Values from experiment

When Mg3Sb2 (290 to 373 K) is measured, the heat capacity is 120 J/(mol K). When Yb (fcc, 298 K) is measured, the heat capacity is 26 J/(mol K). When S (amorphous, 293 K) is measured, the heat capacity is 24 J/(mol K). When Sn (white, 298 K) is measured, the heat capacity is 27 J/(mol K). Researchers measured Be (alpha (hcp), 298.15 K) and found that its heat capacity is 16 J/(mol K). Researchers measured KAlSi3O8 (orthoclase) and found that its heat capacity is 205 J/(mol K). Researchers measured Fe4Al18Si8O46(OH)2 (staurolite, 298.15 K) and found that its heat capacity is 1280 J/(mol K). Researchers measured Ge (Fd-3m, diamond) and found that its heat capacity is 23 J/(mol K). When InAs (cubic, 273 K) is measured, the heat capacity is 48 J/(mol K). When MgAl2O4 (Fd-3m, spinel, 298 K) is measured, the heat capacity is 116 J/(mol K). When S (orthorhombic, 298 K) is measured, the heat capacity is 23 J/(mol K). When S (monoclinic, mean over the temperature range, 273 to 325 K) is measured, the heat capacity is 24 J/(mol K). When CaSiO3 (wollastonite, 298 K) is measured, the heat capacity is 85 J/(mol K). Researchers measured La (298 K) and found that its heat capacity is 27 J/(mol K). Researchers measured ZnTe (F-43m, sphalerite, 300 K) and found that its heat capacity is 51 J/(mol K). When Cd (mean over range, 273 to 373 K) is measured, the heat capacity is 26 J/(mol K). Researchers measured Pu (α-Pu, 300 K) and found that its heat capacity is 35 J/(mol K). Researchers measured Au (mean over 0-100 C, 273 to 373 K) and found that its heat capacity is 26 J/(mol K). When Tb (mean over 0-100 C, 273 to 373 K) is measured, the heat capacity is 27 J/(mol K). When PuS is measured, the heat capacity is 54 J/(mol K). Researchers measured C (diamond, 273 K) and found that its heat capacity is 5.2 J/(mol K). Researchers measured ZnGa2S4 (smoothed values, 300 K) and found that its heat capacity is 165 J/(mol K). Researchers measured Zr (labelled c_v in source, 293 K) and found that its heat capacity is 25 J/(mol K). When Al2Si2O7(H2O)2 (kaolinite, 298 K) is measured, the heat capacity is 246 J/(mol K).